- Sm: heat of fusion (experimental) 2.06 kcal/mol
- PbCl2: heat of fusion (experimental) 5.8 kcal/mol
- AgNO3: heat of fusion (experimental) 2.886 kcal/mol
- La: heat of fusion (experimental) 1.48 kcal/mol
- PbS (Fm-3m, galenite): heat of fusion (experimental) 8.7 kcal/mol
- AgNO3: heat of fusion (experimental) 3 kcal/mol
- Ce: heat of fusion (experimental) 1.305 kcal/mol
- AsCl3: heat of fusion (experimental) 2.4 kcal/mol
- H2O (ice, at 0 C): heat of fusion (experimental) 1.436 kcal/mol
- La: heat of fusion (experimental) 1.482 kcal/mol
- Zn3P2: heat of fusion (experimental) 40 kcal/mol
- HCN: heat of fusion (experimental) 2.009 kcal/mol
- Hg (solid): heat of fusion (experimental) 0.58 kcal/mol
- GaSb: heat of fusion (experimental) 15.8 kcal/mol
- Na2Ti2O5: heat of fusion (experimental) 26.2 kcal/mol
- GdCl3: heat of fusion (experimental) 9.7 kcal/mol